formula, source, refractive index
"CaTiOSiO4 (at 589 nm, greatest principal value)", measured, 2.093
"HIO3 (at 1500 nm, α, middle principal value, 293 K)", measured, 1.9157
"SiO2 (at 589 nm, α-cristobalite, middle principal value)", measured, 1.487
"Al2O3 (at 1064 nm, sapphire, 298 K)", measured, 1.7546
"Mg2SiO4 (at 589 nm, forsterite, single value for birefringent crystal)", measured, 1.67
"CaFeSi2O6 (C2/c, at 589 nm, hedenbergite, greatest principal value)", measured, 1.746
"BaB2O4 (at 643.85 nm, along c)", measured, 1.5501
"SrTiO3 (at 1529.52 nm, cubic)", measured, 2.2848
"CdSe (at 10000 nm, hexagonal, in the basal plane)", measured, 2.4294
"Al2SiO4F2 (at 589 nm, topaz, middle principal value)", measured, 1.61
"Ca5Mn(Si3O9)2 (P-1, at 589 nm, dalnegorskite, natural sample, some Fe on Mn site, middle principal value)", measured, 1.647
"Ca5(PO4)3OH (at 589 nm, apatite, monoclinic, pseudohexagonal crystals, along c)", measured, 1.644
AlN, measured, 2.2
"TiO2 (at 4300 nm, rutile)", measured, 2.45
"BeO (at 589 nm, bromellite, mean of principal indices)", measured, 1.73
"CaCO3 (R-3c, at 687 nm, calcite, along c)", measured, 1.48